Reported measurements

compound	heat capacity (experimental) [J/(mol K)]
Cr (standard conditions)	23
SiC (300 K)	27